compound	density (measured) [g/cm³]
Fe (Im-3m, alpha, bcc, 293 K)	7.874
PrCrO3 (perovskite, from unit-cell volume)	6.949
Be3Al2Si6O18 (beryl, 298 K)	2.7
AgBiO3 (R-3, powder, ilmenite-type, from unit cell, 296 K)	8.18
MnSi (cubic, theoretical density)	5.85
Pb9Sb22S42 (zinkenite, given as specific gravity)	5.36
Fe3O4 (magnetite, approximate, 298 K)	5.18
NbI5	5.11
ThSi2 (α, tetragonal, theoretical (X-ray) density)	7.79
H2O (Fd-3m, ice Ic, 78 K)	0.931
CuAl6(PO4)4(OH)8(H2O)4 (P-1, turquoise)	2.84
SrAl3(PO4)2(OH)5(H2O) (R-3m, goyazite, calculated from X-ray cell)	3.29
MnCl2(H2O)4	2
PbSO4 (Pnma, anglesite)	6.3
BiOCl (298 K)	7.7
NiS (millerite, at STP)	5.374
In2Te3 (913 K)	5.78
NaBaB5O9 (P21/c, calculated from X-ray cell)	3.232
Tl2SnTe5 (tetragonal, X-ray density, calculated from lattice parameters)	7.4
KCd4(VO4)3 (Cc, distorted scheelite type)	4.95
Ni3S2 (R32, heazlewoodite, calculated from X-ray cell)	5.87
CuTmPbSe3 (orthorhombic)	7.931
FeTa2O6 (tapiolite, 298 K)	7.9
U2N3 (Ia-3, bixbyite)	11.3
Na3AlF6 (P21/c, cryolite, calculated from unit cell)	2.963
HfN	14.1
Se (amorphous, specific gravity, water at 0 C = 1)	4.25
BeO (theoretical (fully dense))	3.02
SiO2 (amorphous, F-doped, low OH)	2.201
Pu0.973Ga0.027 (δ)	15.738
ThS2.5 (tetragonal)	6.9
Fe2TiO5 (Cmcm, pseudobrookite, natural crystal, specific gravity)	4.39